Laboratory data

Researchers measured PbZn0.3067Nb0.6133Ti0.08O3 (perovskite, poled along pseudocubic [001]) and found that its piezoelectric coefficient d31 is -1400 pC/N.

Researchers measured Ba0.95Ca0.05TiO3 (ceramic, composition converted from 97:3 by mass) and found that its piezoelectric coefficient d31 is -53 pC/N.

When PbZr0.54Ti0.46O3 (bulk) is measured, the piezoelectric coefficient d31 is -60.2 pC/N.

When PbNb2O6 (ceramic, orthorhombic K-tungsten bronze, poled ceramic) is measured, the piezoelectric coefficient d31 is -9 pC/N.

When Ba0.78Ca0.13Pb0.09TiO3 (ceramic, poled) is measured, the piezoelectric coefficient d31 is -17 pC/N.

Researchers measured LiNbO3 (R3c, congruent composition) and found that its piezoelectric coefficient d31 is -1.32 pC/N.

Researchers measured (K0.48Na0.52)0.96Li0.04Nb0.85Ta0.15O3 (ceramic, poled, sintered at 1120 C) and found that its piezoelectric coefficient d31 is -55.86 pC/N.